Measured properties

Task: give the experimental result for Ag3AuSe2 (at 520 nm, fischesserite).
Answer: reflectance 30.1 %

Task: give the experimental result for Pb2Bi2S5 (at 400 nm, cosalite, mean over grains, unpolarised, natural mineral).
Answer: reflectance 44.5 %

Task: give the experimental result for Cu (film, at 8000 nm, evaporated).
Answer: reflectance 98.7 %

Task: give the experimental result for B4C (at 589 nm, trigonal).
Answer: reflectance 28.9 %

Task: give the experimental result for Al (film, at 1500 nm, fresh vacuum-evaporated surface).
Answer: reflectance 96.8 %

Task: give the experimental result for Sb2S3 (at 370 nm, stibnite, mean over grains, unpolarised, in air).
Answer: reflectance 38.6 %

Task: give the experimental result for BaSO4 (at 22000 nm, baryte, along b).
Answer: reflectance 6.85 %

Q: What reflectance has been measured for AgSbS2 (miargyrite, white light (3050 K source), relative to pyrite 54.5%, mean over orientations, 298 K)?
A: 33.9 %.